By experiment, one obtains for Ca5Si2O7(CO3)2 (at 589 nm, tilleyite) a refractive index of 1.6.
Measurements on GeAs4Se5 (amorphous, film, at 1240 nm, annealed at 180 C then light-exposed) yield a refractive index of 2.7.
By experiment, one obtains for Zn3(PO4)2(H2O)4 (at 589 nm, o- form, greatest principal value) a refractive index of 1.6.
By experiment, one obtains for NaAlSi3O8 (at 589 nm, albite, high-temperature, middle principal value) a refractive index of 1.5.
Measurements on GaAs (at 60000 nm) yield a refractive index of 3.7.
By experiment, one obtains for MgCO3 (R-3c, calcite type, geometric mean of ordinary (twice) and extraordinary indices) a refractive index of 1.6.
By experiment, one obtains for Ca3Cr2(OH)12 (powder, at 589 nm, hydrogarnet) a refractive index of 1.7.
By experiment, one obtains for Na3Mn(PO4)(CO3) (at 589 nm, sidorenkite, natural sample, about 0.89 Mn per formula, least principal value) a refractive index of 1.5.
By experiment, one obtains for CaNi(CN)4(H2O)5 (at 646 nm, orthorhombic, middle principal value) a refractive index of 1.6.
By experiment, one obtains for KMgF3 (at 589 nm) a refractive index of 1.4.
Measurements on KBr (at 8700 nm) yield a refractive index of 1.5.
Measurements on BaTiO3 (cubic (m3m)) yield a refractive index of 2.4.
Measurements on Na12Ca3Fe2Si12O36 (Pnnm, at 589 nm, imandrite, natural mineral, Fe partly substituted by Mn, Ti, Zr, middle principal value) yield a refractive index of 1.6.
Measurements on (NH4)3HfF7 (at 589 nm, cubic) yield a refractive index of 1.4.
Measurements on CsAlOCO3(H2O)2 (at 589 nm, least principal value) yield a refractive index of 1.5.
By experiment, one obtains for (NH4)2Mg(SO4)2(H2O)6 (at 486.1 nm, boussingaultite, greatest principal value) a refractive index of 1.5.